Values from experiment

- VOCl (Pmmn, TiOCl type, recommended value): formation enthalpy (measured) -149 kcal/mol
- CaO2 (CaC2 type, 298 K): formation enthalpy (measured) -157.5 kcal/mol
- VSi2 (298 K): formation enthalpy (measured) -30 kcal/mol
- NbO2 (298 K): formation enthalpy (measured) -190 kcal/mol
- UO2(OH)2: formation enthalpy (measured) -366.8 kcal/mol
- NaCN(H2O)2 (298 K): formation enthalpy (measured) -162.25 kcal/mol
- Zn2Cu (298 K): formation enthalpy (measured) -10.4 kcal/mol
- Na3PO4: formation enthalpy (measured) -451.4 kcal/mol
- K2SO3 (298 K): formation enthalpy (measured) -272 kcal/mol
- ZrO2 (298 K): formation enthalpy (measured) -259 kcal/mol
- CaAl2Si2O8 (anorthite, hexagonal, 298 K): formation enthalpy (measured) -1004.3 kcal/mol
- CaH2 (298 K): formation enthalpy (measured) -45.6 kcal/mol